Experiments find that Nb0.805Mo0.195 (for Nb, 1973 to 2373 K) has an activation energy of diffusion of 469 kJ/mol. Experiments find that Fe0.904Ni0.096 (for Fe, 1173 to 1473 K) has an activation energy of diffusion of 218 kJ/mol.